Measured properties

When (La0.5Nd0.5)0.667Ca0.333MnO3 (approximate, ferromagnetic regions coexisting with charge-ordered phase) is measured, the Curie temperature is 200 K.

Researchers measured Fe (monolayer, one atomic layer on W(110), for Fe) and found that its Curie temperature is 223 K.

When Fe8Co12Al3B6 is measured, the Curie temperature is 815 K.

Researchers measured CuCr2Se3.5Br0.5 (approximate) and found that its Curie temperature is 370 K.

Researchers measured YCo5 (P6/mmm, CaCu5 type) and found that its Curie temperature is 903 K.

When UCu2Ge2 (I4/mmm) is measured, the Curie temperature is 105 K.

Researchers measured Cr7Te8 (disordered) and found that its Curie temperature is 361 K.

When Ni3Pt (Pm-3m, Cu3Au type (L1_2), ordered, annealed, ordered) is measured, the Curie temperature is 288 K.

Researchers measured CrTe and found that its Curie temperature is 339 K.

When Fe74Mn6Si12B8 (amorphous) is measured, the Curie temperature is 563 K.

Researchers measured Co64B24C12 (amorphous) and found that its Curie temperature is 539 K.

When Ho (hexagonal) is measured, the Curie temperature is 20 K.

Researchers measured Sr2FeMoO6 (ordered double perovskite, approximate value) and found that its Curie temperature is 415 K.

Researchers measured Dy3Al2 and found that its Curie temperature is 100 K.

Researchers measured La0.7Sr0.3Mn0.99Ni0.01O3 and found that its Curie temperature is 356 K.

When Co (rounded value) is measured, the Curie temperature is 1400 K.

When Li1.05Fe0.85Ti1.1O4 (spinel, annealed) is measured, the Curie temperature is 320 K.

When Gd3Fe5O11.4F0.6 (Ia-3d, garnet) is measured, the Curie temperature is 528 K.

When EuSe (ferromagnetic phase; also antiferromagnetic order with Neel temperature 4.6 K) is measured, the Curie temperature is 2.8 K.

When Pr0.5Sr0.3Li0.2MnO3 is measured, the Curie temperature is 290 K.

When GdPt2 (approximate) is measured, the Curie temperature is 50 K.

Researchers measured ThCo4Fe and found that its Curie temperature is 585 K.

When Y2Fe17N3 is measured, the Curie temperature is 694 K.

When Mg0.71Fe2.21O4 (spinel, ionic distribution with higher magnetisation) is measured, the Curie temperature is 692 K.